Measured properties

Researchers measured Na0.4Bi0.4Sr0.2Ti0.84Zr0.04Sn0.04Hf0.04Nb0.04O3 and found that its breakdown field is 283 kV/cm.

Researchers measured Pb0.92La0.08(Zr0.52Ti0.48)O3 (film, relaxor thin film) and found that its breakdown field is 2180 kV/cm.

When CaTi0.6Zr0.4O3 (ceramic) is measured, the breakdown field is 756 kV/cm.

Researchers measured Ba0.9Bi0.1Ti0.9Ni0.05Sn0.05O3 (ceramic) and found that its breakdown field is 240 kV/cm.

Researchers measured Ba0.7Sr0.3TiO3 (ceramic, spark plasma sintered, 0.3 mol% Mn substituted for Ti) and found that its breakdown field is 120 kV/cm.

When BaTiO3 (ceramic, approximate) is measured, the breakdown field is 50 kV/cm.

Researchers measured K0.4Na0.4Sr0.2Nb0.8Ti0.2O3 (ceramic, relaxor ferroelectric bulk ceramic) and found that its breakdown field is 400 kV/cm.

Researchers measured Si3N4 (ceramic) and found that its breakdown field is 140 kV/cm.

Researchers measured BN (polycrystal, hexagonal, pyrolytic, in vacuum below 1e-6 Torr, 873 K) and found that its breakdown field is 2750 kV/cm.

When CaTiO3 (ceramic) is measured, the breakdown field is 429 kV/cm.

When InAs (77 K) is measured, the breakdown field is 1 kV/cm.

When Na0.76Sr0.168Bi0.048Nb0.76Ti0.24O3 (ceramic, spark plasma sintered) is measured, the breakdown field is 660 kV/cm.